[experimental] Y3Fe5O12 (octahedral Fe3+, for Fe, 78 K): hyperfine field = 540 kOe
[experimental] FeOOH (feroxyhite (δ'), for Fe, 77 K): hyperfine field = 530 kOe
[experimental] YFe2 (for Y): hyperfine field = 222 kOe
[experimental] Fe2B (polycrystal, bct, nanocrystalline phase in crystallized Fe78Si9B13, for Fe): hyperfine field = 240 kOe
[experimental] Rh2MnGe (Fm-3m, L2_1 Heusler, dilute Cd impurity, 2 at% Ge replaced by In, for Cd, 77 K): hyperfine field = 188 kOe
[experimental] Sm3Fe5O12 (Ia-3d, garnet, dilute 151Eu on Sm sites from 151Sm source, one of three fields, for Eu, 4.2 K): hyperfine field = 484 kOe
[experimental] Fe2O3 (γ, second of two sites, for Fe, 298 K): hyperfine field = 499 kOe
[experimental] Fe3O4 (powder, B site (pattern II), for Fe, 300 K): hyperfine field = 463 kOe
[experimental] CuCr2Te4 (Fd-3m, spinel, for Cr, 77 K): hyperfine field = 145 kOe
[experimental] GdBa2Cu3O7 (Gd site, for Gd): hyperfine field = 290 kOe
[experimental] Cu2InMn (at 119Sn probe, for Sn, 77 K): hyperfine field = 196 kOe
[experimental] CrI3 (for I, 21 K): hyperfine field = 25 kOe
[experimental] MnFe2O4 (lower-frequency line, for Fe, 296 K): hyperfine field = 395 kOe
[experimental] Ni2MnSb (for Sb, 77 K): hyperfine field = 293 kOe
[experimental] NiMnSb (average field at the Z site, for Sb, 100 K): hyperfine field = 307 kOe
[experimental] Fe5C2 (χ-carbide (Hägg), monoclinic, single value, extracted from tempered Fe-C-Si-Mn alloy, for Fe): hyperfine field = 179 kOe